Measured properties

[lab-measured] Sb2S3 (288 to 298 K): density = 4.64 g/cm³
[lab-measured] CdS (P63mc, greenockite, approximate, natural mineral): density = 4.9 g/cm³
[lab-measured] Ru (293 K): density = 12.2 g/cm³
[lab-measured] Ba3Sr4(BO3)3F5 (P63mc, calculated from X-ray cell): density = 4.814 g/cm³
[lab-measured] WS2 (hexagonal, 298 K): density = 7.6 g/cm³
[lab-measured] Rb2Co(SO4)2(H2O)6 (monoclinic, 288 K): density = 2.56 g/cm³
[lab-measured] Ce (fcc, 293 K): density = 6.771 g/cm³
[lab-measured] Sb (crystallographic or handbook density): density = 6.734 g/cm³
[lab-measured] Gd(NO3)3(H2O)5 (288 K): density = 2.406 g/cm³
[lab-measured] CuO (C2/c, tenorite): density = 6.48 g/cm³
[lab-measured] Al2SiO5 (Pnma, sillimanite, calculated from unit cell): density = 3.24 g/cm³
[lab-measured] PbFCl (matlockite): density = 7.111 g/cm³
[lab-measured] Pd3As (I-4, Fe3P type): density = 10.91 g/cm³
[lab-measured] MnS2 (Pa-3, hauerite, calculated from cell): density = 3.444 g/cm³
[lab-measured] InS (orthorhombic, 298 K): density = 5.2 g/cm³
[lab-measured] MgTiO3 (geikielite): density = 4 g/cm³
[lab-measured] YAlO3 (perovskite, 0.5% Ce-doped): density = 5.3 g/cm³
[lab-measured] Cr3B4 (orthorhombic, theoretical density): density = 5.76 g/cm³
[lab-measured] YbCl3(H2O)6 (orthorhombic): density = 2.575 g/cm³
[lab-measured] KF: density = 2.481 g/cm³
[lab-measured] Mg(OH)2 (brucite): density = 2.34 g/cm³
[lab-measured] Be (hcp, 293 K): density = 1.82 g/cm³
[lab-measured] Fe2MgTi3O10 (kennedyite, pseudobrookite group): density = 4.07 g/cm³
[lab-measured] Zn2Ti18S32 (cubic face-centered, calculated from lattice parameter): density = 3.49 g/cm³